ZrW2 (Fd-3m, Cu2Mg type, HV 10) | lab-measured | Vickers hardness 704 kgf/mm²
SiO2 (quartz) | lab-measured | Vickers hardness 1250 kgf/mm²
SiC (ceramic, sintered) | lab-measured | Vickers hardness 3500 kgf/mm²
Si3N4 (ceramic, typical engineering ceramic, HV0.5) | lab-measured | Vickers hardness 1650 kgf/mm²